formula	Young's modulus (experimental) [GPa]
W	412
Pt (Fm-3m, fcc, annealed, 298 K)	172.4
FeB (orthorhombic)	600
Pd80Si20 (amorphous, 298 K)	80.5
ZnS (F-43m, zincblende, on (111) plane, along in (111) plane)	86.4
SiC (ceramic, pressureless sintered, density 3.15 g/cm3)	400
KPb2Cl5 (monoclinic, along [001])	27
MgAl2O4 (Fd-3m, ceramic, spinel, 298 K)	264
Rh	390
Ge28Sb12Se60 (amorphous)	22.1
Cu3Au (polycrystal, fcc)	114.74
SiO2 (amorphous, fibre)	72.4
Si3N4 (bulk value)	317
Hf (wrought, annealed, 298 K)	138
Si	178
NiTi (reaction phase in brazed joint)	117.9
Ti0.65Cr0.35N (film, vacuum-arc coating, 1.0 kV pulsed bias)	392
Al2O3 (ceramic, Lucalox grade)	393
Co (298 K)	210
Ti (approximate, commercially pure)	113
Al2O3 (ceramic, commercial ceramic, density 3.90 g/cm3)	370
SiC (ceramic, technical ceramic, density 3.1 g/cm3)	440
TiC (whisker, along its axis)	496
Al (773 K)	50